Values from experiment

Experiment gives ZnAl2O4 (for Zn) an activation energy of diffusion of 3.4 eV.

Experiment gives CdSe (at constant Cd pressure, for Cd, 818 to 1212 K) an activation energy of diffusion of 0.99 eV.

Experiment gives Cr3Si (Pm-3n, polycrystal, A15, for Cr, 1673 to 1823 K) an activation energy of diffusion of 3.58 eV.

Experiment gives Tl (P63/mmc, hcp, for Au, along a) an activation energy of diffusion of 0.226 eV.